According to lab measurements, NiWO4 (298 K) has a standard entropy of 28.2 cal/(mol K).
According to lab measurements, NiTe (298 K) has a standard entropy of 19.13 cal/(mol K).